Task: give the experimental result for Mg2Al4Si5O18 (cordierite, mean of four bonds, tetrahedral Al site T26, for Al-O).
Answer: bond length 1.742 Å

Task: give the experimental result for Bi2Te3 (3 short bonds, for Bi-Te).
Answer: bond length 3.066 Å

Q: What bond length has been measured for FeBr2 (CdX2 type, for Fe-Br)?
A: 2.636 Å.

Q: What bond length has been measured for K2Pb2Si2O7 (P-3, for Pb-O)?
A: 2.2 Å.

Q: What bond length has been measured for Rh(NH3)5Cl3 (Pnma, for Rh-Cl)?
A: 2.356 Å.

Q: What bond length has been measured for Bi2S3 (bismuthinite, shortest, six-coordinated Bi site, for Bi-S)?
A: 2.67 Å.

Task: give the experimental result for Nb3Pt (Pm-3n, A15, for Nb-Nb).
Answer: bond length 2.58 Å

Q: What bond length has been measured for Fe80B20 (amorphous, for B-Fe)?
A: 2.14 Å.

Q: What bond length has been measured for Y2O3 (Mn2O3 type, cubic, for Y-O)?
A: 2.27 Å.

Q: What bond length has been measured for Ba3SiO5 (shortest of three Ba-O lengths, for Ba-O)?
A: 2.674 Å.

Task: give the experimental result for MnSn(OH)6 (Pn-3, for Mn-O).
Answer: bond length 2.17 Å

Task: give the experimental result for SnTe (Fm-3m, rock-salt, for Sn-Te).
Answer: bond length 3.157 Å

Task: give the experimental result for In (tetragonal, 4 nearest neighbours; 8 more at 3.37, for In-In).
Answer: bond length 3.24 Å

Task: give the experimental result for TlSe (I4/mcm, TlSe type, fourfold-coordinated Tl(1) site, for Tl-Se).
Answer: bond length 2.68 Å

Task: give the experimental result for Tl5Ti8Nb18Cl53O12 (mean, apical Cl bridging two clusters, for Nb-Cl).
Answer: bond length 2.652 Å

Q: What bond length has been measured for Mn15Si26 (I-42d, shortest of several inequivalent distances, for Mn-Mn)?
A: 2.93 Å.